According to lab measurements, BaTiO3 has a ferroelectric Curie temperature of 121 °C. According to lab measurements, Bi2PbNb2O9 (Cmc21, powder, Aurivillius n = 2, A2_1am, transition to Amam) has a ferroelectric Curie temperature of 575 °C. In the laboratory, Sr0.73Ba0.27Nb2O6 (approximate) shows a ferroelectric Curie temperature of 47 °C. In the laboratory, Bi6.25La0.75Ti4NbO21 shows a ferroelectric Curie temperature of 700 °C. According to lab measurements, BaTiO3 (ceramic, coarse-grained, cubic-tetragonal transition on cooling, approximate) has a ferroelectric Curie temperature of 130 °C. In the laboratory, LiNbO3 (trigonal, distorted ilmenite type) shows a ferroelectric Curie temperature of 1140 °C. According to lab measurements, NaNH4SO4(H2O)2 has a ferroelectric Curie temperature of -171 °C. According to lab measurements, Sr0.6Ba0.4TiO3 (approximate) has a ferroelectric Curie temperature of -60 °C. According to lab measurements, (Pb(In0.5Nb0.5)O3)0.63(PbTiO3)0.37 (perovskite, approximate value, at morphotropic phase boundary composition) has a ferroelectric Curie temperature of 320 °C. According to lab measurements, K0.44Na0.52Li0.04Nb0.84Ta0.10Sb0.06O3 (ceramic, [001]-textured ceramic) has a ferroelectric Curie temperature of 253 °C. According to lab measurements, Pb(Zr0.53Ti0.47)O3 (perovskite, morphotropic phase boundary composition) has a ferroelectric Curie temperature of 380 °C. In the laboratory, SbS0.96O0.04I shows a ferroelectric Curie temperature of 34 °C. In the laboratory, Pb(Zn0.3333Nb0.6667)0.955Ti0.045O3 shows a ferroelectric Curie temperature of 140 °C. In the laboratory, KTa0.65Nb0.35O3 shows a ferroelectric Curie temperature of 15 °C. According to lab measurements, LiNbO3 (grown from Li-rich melt, maximum lithium content) has a ferroelectric Curie temperature of 1190 °C. In the laboratory, BaTiO3 (ceramic, perovskite, grain size 300 nm) shows a ferroelectric Curie temperature of 120 °C.